| composition | density [g/cm³], measured |
|---|---|
| Cs2OsCl6 (Fm-3m, cubic) | 4.24 |
| Co (hexagonal, 293 K) | 8.8 |